Experimental results

Experiments find that La0.8Sr0.2Co0.2Fe0.8O3 (perovskite, 373 to 1173 K) has a linear thermal expansion coefficient of 15.4 10⁻⁶/K.
Experiment gives GaAs (substrate, typical value) a linear thermal expansion coefficient of 6.5 10⁻⁶/K.
Experiments find that Mg has a linear thermal expansion coefficient of 26.8 10⁻⁶/K.
Experiments find that LiB3O5 (smoothed by quadratic fit in temperature, along c, 473 K) has a linear thermal expansion coefficient of -67.3 10⁻⁶/K.
Experiment gives Cr2N (hexagonal) a linear thermal expansion coefficient of 9.4 10⁻⁶/K.
Experiments find that AgBr (face centered cubic) has a linear thermal expansion coefficient of 30 10⁻⁶/K.
Experiments find that Pt (1273 K) has a linear thermal expansion coefficient of 10.2 10⁻⁶/K.
Experiment gives TaC (cubic) a linear thermal expansion coefficient of 6.7 10⁻⁶/K.
Experiments find that Gd (373 K) has a linear thermal expansion coefficient of 9.4 10⁻⁶/K.
Experiment gives SnO2 (P42/mnm, cassiterite, along a) a linear thermal expansion coefficient of 4.526 10⁻⁶/K.
Experiment gives PbS (298 K) a linear thermal expansion coefficient of 18 10⁻⁶/K.
Experiments find that Zr (α, 293 K) has a linear thermal expansion coefficient of 5.88 10⁻⁶/K.